Reported measurements

Bi2Se3 (R-3m, along c) was studied experimentally, and its electronic permittivity equals 17.